Values from experiment

- TiO2: melting point (experimental) 1920 °C
- CuO (C2/c, tenorite): melting point (experimental) 1326 °C
- HgSb4S8 (livingstonite, congruent): melting point (experimental) 451 °C
- Ta5Si3: melting point (experimental) 2505 °C
- LaS (Fm-3m, NaCl type): melting point (experimental) 2325 °C
- SiF2Cl2: melting point (experimental) -144 °C
- MnB4 (congruent): melting point (experimental) 2160 °C
- PSFBr2: melting point (experimental) -75 °C